The energy gap of mercuric chloride (4.4 eV) is narrower than that of calcium chloride (CaCl₂) (10.5 eV).